Dy2Fe14BH4.6 was studied experimentally, and its Curie temperature equals 638 K.
Dy1.152Fe4B4 was studied experimentally, and its Curie temperature equals 11.5 K.
RbMg0.65Co0.35F3 (6H) was studied experimentally, and its Curie temperature equals 10 K.
As measured, Sr1.25La0.5Ba0.25FeMoO6 (Fm-3m, polycrystal, cubic double perovskite) is found to have a Curie temperature of 412 K.
As measured, Zn0.2641Ni0.6505Cu0.1005Fe1.9899O4 (Fd-3m, spinel) is found to have a Curie temperature of 706 K.
As measured, CrGeTe3 (R-3, bilayer) is found to have a Curie temperature of 30 K.
YbCo5 was studied experimentally, and its Curie temperature equals 973 K.
As measured, GdCo12B6 is found to have a Curie temperature of 163 K.
As measured, Fe3Sn2 (R-3m, rhombohedral) is found to have a Curie temperature of 657 K.
As measured, Fe0.8471Co0.1529 is found to have a Curie temperature of 1203 K.
As measured, Tl2Mn2O7 (Fd-3m, pyrochlore) is found to have a Curie temperature of 117 K.
La0.47Gd0.2Sr0.33MnO3 was studied experimentally, and its Curie temperature equals 285.9 K.
NdFe4Sb12 (polycrystal, about 28% Nd deficiency) was studied experimentally, and its Curie temperature equals 16.5 K.
BiMnO3 (C2, polycrystal, monoclinic distorted perovskite) was studied experimentally, and its Curie temperature equals 110 K.
As measured, Cr2Ge2Te6 (two-dimensional crystal) is found to have a Curie temperature of 20 K.
FeRh (Pm-3m, B2, approximate; ferromagnetic phase, antiferromagnetic below about 350 K) was studied experimentally, and its Curie temperature equals 700 K.
As measured, Li0.5CuFe4.5O8 (quenched) is found to have a Curie temperature of 809 K.
As measured, Rh1.6Ni0.4MnSn (Fm-3m, L2_1 Heusler) is found to have a Curie temperature of 364 K.
NdFeSi (P4/nmm, PbFCl type) was studied experimentally, and its Curie temperature equals 25 K.
NiPt (disordered, disordered, not corrected for demagnetisation) was studied experimentally, and its Curie temperature equals 98 K.
As measured, Pr0.6Ca0.4CoO3 (Pnma, orthorhombic perovskite) is found to have a Curie temperature of 70 K.
PrCo2B2 was studied experimentally, and its Curie temperature equals 18 K.
Zn0.4Fe2.6O3.6F0.4 was studied experimentally, and its Curie temperature equals 400 K.
As measured, Nd0.5Ba0.5CoO3 (Pmmm, ceramic) is found to have a Curie temperature of 178 K.
BaZnFe6O11 (Y-type hexaferrite) was studied experimentally, and its Curie temperature equals 400 K.
As measured, Co41Ni32Al27 is found to have a Curie temperature of 340 K.
As measured, Gd4.5Pr0.5Si3.2Sn0.8 (Pnma, polycrystal, Gd5Si4 type orthorhombic, minimum of dM/dT in 1.6 T field; minor GdSi-type phase present) is found to have a Curie temperature of 299 K.
As measured, GdFe10.5Mo1.5 (I4/mmm, ThMn12 type) is found to have a Curie temperature of 520 K.
As measured, La0.8Na0.2MnO3 (polycrystal, rhombohedral, at 1 kOe) is found to have a Curie temperature of 320 K.
As measured, SmOs4Sb12 (Im-3, filled skutterudite) is found to have a Curie temperature of 3 K.
Sr2CrWO6 (double perovskite, ferrimagnet, approximate) was studied experimentally, and its Curie temperature equals 460 K.
LuFe10Mo2 (I4/mmm, ThMn12 type) was studied experimentally, and its Curie temperature equals 260 K.